Reported measurements

| composition | quadrupole splitting [mm/s], lab-measured |
|---|---|
| Ba6Fe8S15 (for Fe, 195 K) | 0.71 |
| La0.5Sr0.5FeO3 (perovskite, average Fe3.5+, for Fe, 300 K) | 0.18 |
| Fe0.928O (powder, wüstite, octahedral-site doublet, Fe2+/Fe3+ electron exchange, ball-milled powder, for Fe) | 0.85 |
| Pr2Fe14B (4c site, for Fe, 298 K) | 0.11 |
| Y2FeNbO7 (powder, distorted pyrochlore, inner doublet, one of three Fe sites, for Fe, 298 K) | 1.03 |
| Fe(H2O)6(ClO4)2 (for Fe, 108 K) | 3.4 |
| Cu5FeS4 (bornite, for Fe, 300 K) | 0.16 |
| Fe7S8 (monoclinic pyrrhotite, six-peak spectrum 3, for Fe, 77 K) | 0.12 |
| Ir(NH3)6I3 (for Ir) | 0.14 |
| Fe10.2N (austenite, Fe site with one nearest N atom, for Fe) | 0.39 |
| Ca2.93Mn0.03Na0.03Mg0.07Al0.10Ti0.44Fe1.67Si2.74O12 (powder, garnet, Fe3+ at octahedral Y site, for Fe, 298 K) | 0.597 |
| Fe2F5(H2O)2 (Fe2+ site, for Fe, 295 K) | 2.5 |
| ZnFe2O4 (Fd-3m, spinel, Fe3+ on octahedral sites, for Fe) | 0.6 |
| CaZrTi1.6Nb0.2Fe0.2O7 (polycrystal, zirconolite, five-coordinate Fe3+ site, for Fe, 298 K) | 2.34 |
| Mg0.676Fe0.521Al1.773Ti0.018O4 (Fd-3m, spinel, Fe3+, smaller-area doublet, for Fe, 220 K) | 0.43 |
| NaMg1.6Fe1.4Al6(BO3)3Si6O18(OH)4 (R3m, tourmaline (dravite-schorl), Fe2+ at Y site, doublet of 30.4% area, for Fe, 298 K) | 2.26 |